Measured properties

Researchers measured Nb3In and found that its superconducting temperature is 8 K. Researchers measured Ta33.5Nb33.5Hf11Zr11Y7.37Mo3.63 (Im-3m, bcc, arc-melted, nominal composition) and found that its superconducting temperature is 7.5 K. When Cr0.85Ir0.15 (Pm-3n, A15) is measured, the superconducting temperature is 0.77 K. When EuBa2Cu3O7 (orthorhombic 1-2-3, zero resistance) is measured, the superconducting temperature is 93.7 K.